As measured, Mo is found to have a Vickers hardness of 234 kgf/mm².
As measured, Sc (P63/mmc, (10-10) face, α, hcp) is found to have a Vickers hardness of 36 kgf/mm².
Ni (film, electroplated coating without nanotubes) was studied experimentally, and its Vickers hardness equals 564 kgf/mm².
Ru (cph, annealed) was studied experimentally, and its Vickers hardness equals 240 kgf/mm².
Si (eutectic Si particle in cast Al-Si-Cu alloy, 10 gf load) was studied experimentally, and its Vickers hardness equals 1084 kgf/mm².
Au (polycrystal, high purity) was studied experimentally, and its Vickers hardness equals 22 kgf/mm².
As measured, CoAs3 (skutterudite) is found to have a Vickers hardness of 653 kgf/mm².
Si3N4 (P31c, (110) face, α, HV 0.3) was studied experimentally, and its Vickers hardness equals 2250 kgf/mm².